The band gap is 0 eV for thallium and 1.17 eV for Tl2Sn2S5.